Measured properties

Experiment gives ZnTe a spin-orbit splitting of the valence band of 0.97 eV. Experiment gives CdSnP2 (300 K) a spin-orbit splitting of the valence band of 0.1 eV. Experiment gives CdSiAs2 (I-42d, chalcopyrite, from observed transition splittings, crystal field separated) a spin-orbit splitting of the valence band of 0.29 eV. Experiments find that ZnSe (F-43m, zincblende) has a spin-orbit splitting of the valence band of 0.45 eV. Experiment gives KCl (77 K) a spin-orbit splitting of the valence band of 0.13 eV. Experiments find that CdTe has a spin-orbit splitting of the valence band of 0.927 eV. Experiments find that KBr has a spin-orbit splitting of the valence band of 0.5 eV. Experiments find that Ar (fcc, from splitting of the exciton doublet) has a spin-orbit splitting of the valence band of 0.18 eV. Experiments find that InAs has a spin-orbit splitting of the valence band of 0.371 eV. Experiments find that ZnTe has a spin-orbit splitting of the valence band of 0.98 eV. Experiment gives CuGaSe2 (derived from A, B, C exciton energies) a spin-orbit splitting of the valence band of 0.231 eV. Experiment gives Xe (solid, 4.2 K) a spin-orbit splitting of the valence band of 1.3 eV. Experiments find that AlAs (300 K) has a spin-orbit splitting of the valence band of 0.275 eV. Experiments find that ZnGeP2 (300 K) has a spin-orbit splitting of the valence band of 0.09 eV. Experiment gives GaSb (298 K) a spin-orbit splitting of the valence band of 0.76 eV. Experiments find that RbBr has a spin-orbit splitting of the valence band of 0.46 eV. Experiment gives Zn0.53Cd0.47Se a spin-orbit splitting of the valence band of 0.442 eV. Experiments find that Si (298 K) has a spin-orbit splitting of the valence band of 0.044 eV. Experiment gives GaP (cubic, 4.2 K) a spin-orbit splitting of the valence band of 0.08 eV. Experiment gives Ar (solid) a spin-orbit splitting of the valence band of 0.18 eV. Experiment gives HgSe (4.2 K) a spin-orbit splitting of the valence band of 0.383 eV.